HoB₁₂ has no gap: it is a metal. The accepted value for the gap of Pb₄(BO₃)₂SO₄ is approximately 3.65 eV. YRh₄B₄ is metallic, so its gap is 0 eV. MnB has no gap: it is a metal.